Measured properties

## SrF2 (polycrystal, cubic, 293 K)
Measured results
Poisson's ratio: 0.29

## Ge (stress along [010], transverse strain along [001], along [010], 300 K)
Measured results
Poisson's ratio: 0.27

## Ge (treated as isotropic solid)
Measured results
Poisson's ratio: 0.2

## Si3N4 (amorphous, film, LPCVD)
Measured results
Poisson's ratio: 0.22

## Y2O3 (polycrystal, 293 K)
Measured results
Poisson's ratio: 0.299

## Ba0.075Sr0.025Yb0.1Co4Sb12 (Im-3, polycrystal, filled skutterudite, 99.4% dense, ball milled and hot pressed, 298 K)
Measured results
Poisson's ratio: 0.22

## Nb (Im-3m, bcc)
Measured results
Poisson's ratio: 0.39

## Al2O3 (ceramic, 99.7% alumina, bulk density 3900 kg/m3)
Measured results
Poisson's ratio: 0.22

## SiC (ceramic, hot-pressed, 0% open porosity)
Measured results
Poisson's ratio: 0.16

## SiC (ceramic, commercial dense grade, nil apparent porosity)
Measured results
Poisson's ratio: 0.14

## H2O (ice)
Measured results
Poisson's ratio: 0.31

## Al67Ti25Ni8 (Pm-3m, L1_2)
Measured results
Poisson's ratio: 0.2